Experimental results

composition, source, formation enthalpy [kcal/mol]
Zr3Si (298.15 K), experimental, -52
SrMoO4 (298 K), experimental, -370
"Tm2O3 (body-centred cubic, 298.15 K)", experimental, -451.4
"H2MoO4 (white form, 298 K)", experimental, -256.9
Mn3(PO4)2 (298 K), experimental, -771
InSb (298 K), experimental, -8.2
SiO2 (α-quartz), experimental, -217
"CuCNO (cuprous fulminate, 298 K)", experimental, 26.3
Cr2O3, experimental, -272
NiCl2(H2O)4 (298.15 K), experimental, -362.5
TaB2 (298 K), experimental, -46
"Al2O3(H2O)3 (hydrargillite, 298 K)", experimental, -613.7
CrF2 (298 K), experimental, -181
"CaF2 (Fm-3m, fluorite, 298 K)", experimental, -290.2
AgCl (298.15 K), experimental, -30.36
Ni2Si (298 K), experimental, -35.5
LiF (298 K), experimental, -145.6
Ga2O3 (298 K), experimental, -259.9
Ca3N2 (298 K), experimental, -108.2
Na2SO4(H2O)10 (monoclinic), experimental, -1033.5
SrCN2 (298 K), experimental, -72.5
KHSe (298 K), experimental, -35.9
B4.233C, experimental, -13.7
Fe2(SO4)3, experimental, -616.7